composition & method & unit cell \\
\hline
(SeCl3)(AlCl4) (triclinic) & experiment & a = 9.87 Å, b = 8.27 Å, c = 9.83 Å \\
H2 (hexagonal, solid parahydrogen, low pressure) & experiment & a = 3.76 Å \\
EuCl3 (hexagonal) & experiment & a = 7.369 Å, c = 4.133 Å \\
La2O2Bi3Ag0.6In0.4S6 (P4/nmm, polycrystal, nominal composition, 298 K) & experiment & c = 19.647 Å \\
HoGa (powder, CrB type, 80 K) & experiment & a = 4.278 Å, b = 10.759 Å, c = 4.035 Å \\
UAsS (P4/nmm, ZrSiS type) & experiment & a = 3.884 Å, c = 8.176 Å \\
TiO2 (P42/mnm, powder, rutile, 673 K) & experiment & a = 4.607 Å, c = 2.97 Å \\
Ce (Fm-3m, α) & experiment & a = 4.85 Å \\
K2NaGaAs2 & experiment & a = 6.733 Å, b = 14.809 Å, c = 6.574 Å \\
PbSnS3 (orthorhombic) & experiment & c = 3.796 Å \\
Sm1.5Gd0.5Fe14Co3 (R-3m, powder, Th2Zn17 type, 298 K) & experiment & a = 8.524 Å, c = 12.48 Å \\
U (Im-3m, γ (bcc), high-temperature phase, stable above 775 °C) & experiment & a = 3.524 Å \\